- Gd0.25Ni0.75 (amorphous): Curie temperature (experimental) 40 K
- Ni2MnGa: Curie temperature (experimental) 363 K
- Ni2MnGa: Curie temperature (experimental) 376 K
- DyCo3B2: Curie temperature (experimental) 22 K
- Ni50.6Mn28.1Ga21.3 (polycrystal, microfibres, vacuum-annealed, average composition with Mn gradient, on heating at 0.2 kOe): Curie temperature (experimental) 365 K
- Mn(Mn(CN)6): Curie temperature (experimental) 49 K
- NiFeAlO4 (spinel): Curie temperature (experimental) 444 K
- PrFe12B6 (first-order transition, metastable phase, approximate): Curie temperature (experimental) 200 K
- Sc3In (approximate): Curie temperature (experimental) 6 K
- Dy (hcp): Curie temperature (experimental) 89 K
- LuCo3: Curie temperature (experimental) 362 K
- Ba2Co2Fe12O22 (ferroxplana): Curie temperature (experimental) 613 K
- CrO2 (tetragonal, rutile type): Curie temperature (experimental) 386 K
- La0.667Sr0.333MnO3 (film, MBE film in cuprate heterostructure on SrTiO3(110)): Curie temperature (experimental) 330 K
- Fe5(InTe4)2 (amorphous, weak ferromagnetism, susceptibility maximum at 10 G; reentrant spin glass below 15 K): Curie temperature (experimental) 32 K
- Sr0.7La0.3Fe11.7Co0.3O19 (P63/mmc, M-type hexaferrite): Curie temperature (experimental) 713 K
- RbNi0.67Mg0.33F3 (approximate): Curie temperature (experimental) 58 K
- Ni53Mn23.5Ga23.5 (approximate): Curie temperature (experimental) 349 K
- NpC: Curie temperature (experimental) 200 K
- Co2CrAl (Fm-3m, L2_1): Curie temperature (experimental) 280 K
- Dy (P63/mmc, hcp, helical to ferromagnetic): Curie temperature (experimental) 88 K
- Nd2PtSi3 (AlB2-derived hexagonal): Curie temperature (experimental) 18 K
- Ni89.7Co0.4V9.6 (polycrystal): Curie temperature (experimental) 123 K
- Co0.97Ni0.03Fe2O4: Curie temperature (experimental) 786 K